Laboratory data

composition, source, heat capacity [J/(mol K)]
CaCl2(H2O)6 (solid), experimental, 319
"Au (Fm-3m, fcc, 293 K)", experimental, 25.5
NaN3 (298 K), experimental, 76.6
Be (I-70A commercial grade), experimental, 16.4
TiO2 (298 K), experimental, 55
"C (graphite, 300 K)", experimental, 8.59
HgCl2 (orthorhombic), experimental, 73.88
BeO (292.4 K), experimental, 24.88
"K2SO4 (99.7% pure, reagent grade, dried at 140 C, 295.4 K)", experimental, 129.6
"FeS (troilite, 298.15 K)", experimental, 50.517
Al (hard-drawn conductor wire), experimental, 24
"Se (amorphous, 293.7 K)", experimental, 25.4
"NH4Cl (Pm-3m, CsCl type (B2), 298 K)", experimental, 84.1
"NH4Cl (solid, 298.15 K)", experimental, 85.4
Si (298 K), experimental, 20.179
ZnS (β), experimental, 46.12
"GaAs (lightly doped, 300 K)", experimental, 46.6
"LiYF4 (tetragonal, Nd-doped)", experimental, 136
KBr (298 K), experimental, 52.3
"SiO2 (low quartz, 298 K)", experimental, 44.7
Cu (298 K), experimental, 24.51
"Tl (nearly pure, 293 to 373 K)", experimental, 27.9
"Na (mean over 0 to 100 C, 273 to 373 K)", experimental, 29
"AlN (ceramic, 99.9% purity, zero open porosity)", experimental, 30.8
AgCl (298 K), experimental, 50.84
"Mg (mean over 0-100 C, 273 to 373 K)", experimental, 24.8
Mo, experimental, 25.4
Pu2O3 (298.15 K), experimental, 117
"Sn (white, 298.15 K)", experimental, 26.4
Na (300 K), experimental, 28.2
CdS (300 K), experimental, 49.62
"Hf (P63/mmc, α, hcp, 298 to 373 K)", experimental, 26.1